Values from experiment

Mo (1144 K) by measurement -> thermal conductivity 106 W/(m K)
UO2 (ceramic, sintered, 3-10% porosity, 1273 K) by measurement -> thermal conductivity 2.9 W/(m K)
NaCl (308 K) by measurement -> thermal conductivity 6.15 W/(m K)
LiLuF4 (along a, 298 K) by measurement -> thermal conductivity 5 W/(m K)
Ba8Ga16Ge30 (Pm-3n, Type I clathrate, n-type, Czochralski-grown ingot, 300 K) by measurement -> thermal conductivity 1.8 W/(m K)
TiN (ceramic, cubic) by measurement -> thermal conductivity 29.1 W/(m K)
Au (298 K) by measurement -> thermal conductivity 296.2 W/(m K)
Ir (373 K) by measurement -> thermal conductivity 157 W/(m K)